{"formula": "ZnSe (bulk 3D crystal)", "source": "experimental", "cohesive energy [eV per atom]": 2.58}
{"formula": "Ga2O3", "source": "experimental", "cohesive energy [eV per atom]": 4.94}
{"formula": "Tc (P63/mmc, hcp)", "source": "experimental", "cohesive energy [eV per atom]": 6.85}
{"formula": "V (0 K)", "source": "experimental", "cohesive energy [eV per atom]": 5.3}
{"formula": "Mn (heat of sublimation to atoms)", "source": "experimental", "cohesive energy [eV per atom]": 3}
{"formula": "MoCl4", "source": "experimental", "cohesive energy [eV per atom]": 3.37}
{"formula": "Ti (hexagonal)", "source": "experimental", "cohesive energy [eV per atom]": 4.85}
{"formula": "Cl2 (solid, heat of atomization at melting point)", "source": "experimental", "cohesive energy [eV per atom]": 1.39}